{"formula": "Mg (99.97 wt% Mg, cast)", "source": "measured", "thermal conductivity [W/(m K)]": 156}
{"formula": "Y2O3 (undoped)", "source": "measured", "thermal conductivity [W/(m K)]": 12.8}
{"formula": "Si3N4 (ceramic, post-sintered reaction-bonded, Y2O3 + MgSiN2 additives, 0.1 wt% Al, 298 K)", "source": "measured", "thermal conductivity [W/(m K)]": 74}
{"formula": "MgO (typical value, 873.2 K)", "source": "measured", "thermal conductivity [W/(m K)]": 11.8}
{"formula": "SiC (ceramic, sintered, density 3.1 g/cm3, 873 K)", "source": "measured", "thermal conductivity [W/(m K)]": 55}
{"formula": "Mg2Al4Si5O18 (cordierite)", "source": "measured", "thermal conductivity [W/(m K)]": 3.22}
{"formula": "Sn (123 K)", "source": "measured", "thermal conductivity [W/(m K)]": 79.084}
{"formula": "Fe (298 K)", "source": "measured", "thermal conductivity [W/(m K)]": 80.4}